Values from experiment

NdBa2Cu3O6.8 (powder, at 10 Oe) was studied experimentally, and its superconducting temperature equals 40 K.